As measured, Tb2O2SO4 (powder, orthorhombic) is found to have a unit cell of c = 12.89 Å.

ZrC0.80 (Fm-3m, NaCl type, 83 K) was studied experimentally, and its unit cell equals a = 4.696 Å.

As measured, CdHg(SCN)4 is found to have a unit cell of c = 4.218 Å.

As measured, BaCl2 (orthorhombic C23) is found to have a unit cell of a = 7.872 Å, b = 9.425 Å, c = 4.732 Å.

ZnIn2Se4 (tetragonal) was studied experimentally, and its unit cell equals a = 5.699 Å.

NaLaSiO4 (hexagonal) was studied experimentally, and its unit cell equals a = 11.03 Å, c = 8.98 Å.

As measured, YCo1.35Al0.65 (P63/mmc, MgZn2 type) is found to have a unit cell of a = 5.36 Å, c = 8.63 Å.

As measured, Cu3WO6 (Pa-3) is found to have a unit cell of a = 9.797 Å.

As measured, (BaTiO3)0.9(SmNbO4)0.1 (ceramic, tetragonal perovskite, 298 K) is found to have a unit cell of a = 3.997 Å, c = 4.016 Å.

As measured, Nd0.6Sr0.4Co0.7Mn0.3O3 (powder, orthorhombic GdFeO3-type perovskite, oxygen content 3-delta) is found to have a unit cell of a = 5.369 Å, b = 5.417 Å, c = 7.596 Å.

As measured, TaS3 (orthorhombic) is found to have a unit cell of a = 36.804 Å, b = 15.177 Å, c = 3.34 Å.

As measured, Mn1.2Co1.8O4 (Fd-3m, spinel) is found to have a unit cell of a = 8.316 Å.